Measured properties

## ScB2 (approximate, from a figure, separate report, 1073 K)
Measured results
resistivity: 180 μΩ cm